- PrNi5Sn (P63/mmc, CeNi5Sn type): unit cell (measured) a = 4.925 Å, c = 19.84 Å
- Ce2LiGe6 (powder, La2AlGe6 type, mS36): unit cell (measured) a = 8.19 Å, b = 8.745 Å, c = 10.83 Å
- UGeSe (tetragonal): unit cell (measured) a = 3.932 Å
- Tl2S (approximately C6): unit cell (measured) a = 12.2 Å, c = 18.17 Å
- Dy2(WO4)3: unit cell (measured) a = 7.601 Å, b = 11.333 Å, c = 11.293 Å
- WO3 (P4/nmm, α (tetragonal), phase stable 720 to 900 C): unit cell (measured) a = 5.25 Å, c = 3.915 Å
- Fe0.55Ni0.45 (polycrystal, fcc, phase in crystallized Fe-Ni-P-B glass, composition inferred from a): unit cell (measured) a = 3.585 Å
- SrNi2V2O8 (I41cd): unit cell (measured) a = 12.162 Å, c = 8.325 Å
- Ho2O3 (Ia-3, D5_3 (bixbyite type)): unit cell (measured) a = 10.6 Å
- Bi1.7Pb0.25Sr1.47Ca2.54Cu3.1O10 (orthorhombic, unspecified oxygen excess delta): unit cell (measured) a = 5.411 Å, b = 5.411 Å, c = 37.07 Å
- K7Am6F31: unit cell (measured) a = 14.938 Å, c = 10.293 Å
- Ni3Pb2S2 (R-3m, shandite (β), 298 K): unit cell (measured) a = 5.576 Å, c = 13.658 Å
- K7.2Dy3.6(SO4)9 (powder, monoclinic, unique axis c): unit cell (measured) a = 13.315 Å, b = 18.114 Å, c = 13.307 Å
- UO2(OH)2 (β, 553 K): unit cell (measured) a = 5.545 Å, c = 9.95 Å
- MnGeO3 (orthopyroxene (enstatite type)): unit cell (measured) c = 5.437 Å
- EuH2 (orthorhombic): unit cell (measured) a = 6.254 Å, b = 3.806 Å, c = 7.212 Å
- Ca3SnCoGe3O12 (garnet): unit cell (measured) a = 12.46 Å
- EuB6 (Pm-3m, powder, CaB6 type): unit cell (measured) a = 4.19 Å
- Tb2RuB6 (powder, Y2ReB6 type): unit cell (measured) a = 9.18 Å, b = 11.541 Å, c = 3.665 Å
- CeFe10V2 (I4/mmm, ThMn12 type): unit cell (measured) a = 8.502 Å, c = 4.754 Å
- Fe24Si4O43(OH)2 (macaulayite): unit cell (measured) a = 5.038 Å, b = 8.726 Å, c = 36.342 Å
- (Pb2FeS3)0.58NbS2 (orthorhombic misfit layer, both sublattices): unit cell (measured) b = 5.795 Å
- Tm5Ir4Si10 (P4/mbm, Sc5Co4Si10 type): unit cell (measured) a = 12.513 Å, c = 4.197 Å
- SiC (141R): unit cell (measured) a = 3.079 Å, c = 355.04 Å